- ZnO (film, donor, thermal activation energy, approximate, for Al): defect level below the conduction band (measured) 65 meV
- ZnO (donor, Zn site, approximate, for In): defect level below the conduction band (measured) 63 meV
- InSb (shallow donor, approximate, for Te): defect level below the conduction band (measured) 1 meV
- Ge (substitutional donor, deeper of two levels, for S, 60 to 160 K): defect level below the conduction band (measured) 250 meV
- GaN (donor, for Si): defect level below the conduction band (measured) 30 meV
- Si (donor ground state, for Sb): defect level below the conduction band (measured) 39 meV
- SiC (F-43m, 3C, donor, shallowest reported, for N, 300 K): defect level below the conduction band (measured) 50 meV
- Si (donor, 1s(A1) ground state, for Sb): defect level below the conduction band (measured) 43 meV
- SiC (4H, donor, hexagonal site, Nd 1.9e17 cm-3, for N): defect level below the conduction band (measured) 40 meV
- Si (double donor, first donor level (0/+), optical ionization, for Te): defect level below the conduction band (measured) 199 meV
- SiC (P63mc, 4H, donor, hexagonal site, for As): defect level below the conduction band (measured) 67 meV
- Ge (donor ground state, for P): defect level below the conduction band (measured) 12 meV